Values from experiment

formula	shear modulus (measured) [GPa]
Mg2SiO4 (Pnma, olivine (forsterite))	81.6
Pb (approximate average value)	5
Fe0.9977W0.0023 (minor C, Si, Mn, 0.27% Ni impurities, 298 K)	88.26
Sn (cast)	16.97
TiO2 (P42/mnm, rutile, Hill average from single-crystal constants, 298 K)	109.48
Ag (polycrystal, random orientation)	26.48
Al2O3 (corundum, Voigt-Reuss-Hill average, 298 K)	163.2
Cu (fcc)	48.3
Sn (293 K)	18.4
Al2SiO5 (Pnnm, andalusite, Voigt average of single-crystal stiffnesses)	100.4
Ag (along [100])	43.6
TaC0.994 (polycrystal, hot-pressed, adjusted to zero porosity, 298 K)	214
ZnO (298 K)	45.5
Sb (0 K)	21.6
Mg1.84Fe0.16SiO4 (Imma, wadsleyite)	108.9
Ca3Al2(SiO4)3 (Ia-3d, grossular garnet, isotropic average, 600 K)	103.1
C (amorphous, amorphous carbon)	9.02
Cu0.706Zn0.294 (70-30 brass by weight)	41.4
ZrC (298 K)	172
NaCl (300 K)	14.71
Ni (fcc, commercial purity)	79
TiB2 (hexagonal, average shear modulus)	259
Au (along [111])	17.652
Na0.7WO3 (cubic, Hill average of measured adiabatic single-crystal elastic constants, 436 K)	110.2